Laboratory data

When Ge (powder, from heat capacity below 4 K, calorimetric) is measured, the Debye temperature is 364 K.
When Cd (chosen to fit specific heat at 100-300 K, calorimetric, 100 to 300 K) is measured, the Debye temperature is 165 K.
Researchers measured Mg (chosen to fit specific heat at 100-300 K, calorimetric, 100 to 300 K) and found that its Debye temperature is 320 K.
When Sn is measured, the Debye temperature is 178 K.
Researchers measured SrF2 and found that its Debye temperature is 378 K.
When GeS2 (amorphous, low-temperature limit) is measured, the Debye temperature is 170 K.
When NH4Al(SeO4)2(H2O)12 (counted per ion, not per atom, elastic) is measured, the Debye temperature is 131 K.
When Sn (metallic, from Debye-Waller factor of 119Sn, above 120 K) is measured, the Debye temperature is 142 K.
Researchers measured Ru (low-temperature limit, approximate) and found that its Debye temperature is 600 K.
When CsPbCl3 (Pm-3m, cubic perovskite, isotropic Hill average from single-crystal elastic constants, elastic, 323 K) is measured, the Debye temperature is 119 K.
When Sn (tetragonal, fit at T near theta/2, calorimetric) is measured, the Debye temperature is 140 K.
When Zn (high-temperature value, T > theta/5, calorimetric) is measured, the Debye temperature is 245 K.
When Nb0.5Mo0.5 (calorimetric) is measured, the Debye temperature is 380 K.
When Pr (calorimetric) is measured, the Debye temperature is 120 K.
Researchers measured AlSb (referred to 0 K) and found that its Debye temperature is 292 K.
When CrCl3 (at T about half the Debye temperature, calorimetric) is measured, the Debye temperature is 100 K.